Values from experiment

By experiment, one obtains for Pu0.2Zr0.8 (intrinsic diffusion in alloy, for Zr) a diffusion prefactor D0 of 0.8 cm²/s.